As measured, La4Rh3 (I-43d, anti-Th3P4 type, 41.5 to 42.5 at% Rh) is found to have a unit cell of a = 8.92 Å.
Ca2Mn7Si10O28(OH)2(H2O)5 (triclinic) was studied experimentally, and its unit cell equals a = 8.89 Å, b = 9.25 Å, c = 11.97 Å.
Mg3Nd (fcc, beta' precipitate in Mg-Nd alloy) was studied experimentally, and its unit cell equals a = 7.36 Å.
TbNiAl0.8In0.2 (powder, 300 K) was studied experimentally, and its unit cell equals a = 7.13 Å, c = 3.86 Å.
Th2N3 (La2O3 type) was studied experimentally, and its unit cell equals a = 3.88 Å, c = 6.17 Å.
(NH4)2SO4 (II, orthorhombic, 180 K) was studied experimentally, and its unit cell equals a = 7.84 Å, c = 5.97 Å.
As measured, Sr(Sc0.5Re0.5)O3 (Fm-3m, (NH4)3FeF6 type) is found to have a unit cell of a = 8.02 Å.
As measured, Ce3Cl(SiS4)2 (monoclinic) is found to have a unit cell of a = 15.62 Å.
FePS (arsenopyrite type, 298 K) was studied experimentally, and its unit cell equals b = 5.54 Å.
As measured, LaAlO3 (Pm-3m, cubic perovskite type (E21)) is found to have a unit cell of a = 3.79 Å.
TiO2 (TiO2-II, 298 K) was studied experimentally, and its unit cell equals c = 4.91 Å.
Th3.2Np0.8(PO4)4P2O7 (powder) was studied experimentally, and its unit cell equals a = 12.8 Å, b = 10.39 Å, c = 7.03 Å.